Values from experiment

MgWO4 (P2/c, wolframite, highest Raman-active mode, Ag; infrared modes not listed, 298 K) by measurement -> highest zone-centre phonon 916.8 cm⁻¹
KTaO3 (LO4 mode, 80 K) by measurement -> highest zone-centre phonon 830 cm⁻¹
LiInCr4O8 (ambient-pressure phase, highest observed Raman mode) by measurement -> highest zone-centre phonon 739 cm⁻¹
ZnO (P63mc, wurtzite, E1(LO), among Raman-active modes) by measurement -> highest zone-centre phonon 583 cm⁻¹
LiNbO3 (R3c, E LO mode) by measurement -> highest zone-centre phonon 880 cm⁻¹
HfS3 (Ag mode, 298 K) by measurement -> highest zone-centre phonon 524 cm⁻¹
Fe1.875Cr0.125O3 (R-3c, polycrystal, corundum, Eu LO mode, disorder-activated in Raman, 298 K) by measurement -> highest zone-centre phonon 659 cm⁻¹
C (P63/mmc, graphite, E2u intralayer mode, IR active) by measurement -> highest zone-centre phonon 1588 cm⁻¹